formula	standard entropy (measured) [J/(mol K)]
Ba (298 K)	62.46
Ba3(PO4)2 (trigonal)	356
In (tetragonal, uncertain, 298 K)	57.8
Ba(OH)2 (298 K)	112
HgO (red form, 298 K)	70.29
Mg3(AsO4)2 (298.15 K)	225.1
Ag2S (α, 298 K)	145.6
Si (Fd-3m, diamond, 298 K)	19
CaSiO3 (wollastonite, 298 K)	82.03
BeO (298 K)	14.11
TaC (face-centred cubic, 298 K)	42.3
UO2F2 (hexagonal, 298 K)	135.6